Measured properties

Q: What thermal conductivity has been measured for Ag3.8Mo9Se11 (lattice part, 750 K)?
A: 0.4 W/(m K).

Task: give the experimental result for Bi2Te3 (n-type, typical value, 298 K).
Answer: thermal conductivity 2.02 W/(m K)

Task: give the experimental result for Ti3SiC2 (298 K).
Answer: thermal conductivity 40 W/(m K)

Q: What thermal conductivity has been measured for Bi0.5Sb1.5Te3 (polycrystal, lattice part, nanostructured, melt-spun and spark plasma sintered, with nanoinclusions, 340 K)?
A: 0.55 W/(m K).

Q: What thermal conductivity has been measured for BaY2O4 (approximate value, 1273 K)?
A: 2 W/(m K).

Task: give the experimental result for Bi2Te3 (film, n-type, annealed at 573 K).
Answer: thermal conductivity 1.23 W/(m K)

Q: What thermal conductivity has been measured for ZrO2 (978 K)?
A: 1.8 W/(m K).

Task: give the experimental result for Ba8Ga16Ge30 (type I clathrate, 900 K).
Answer: thermal conductivity 1.25 W/(m K)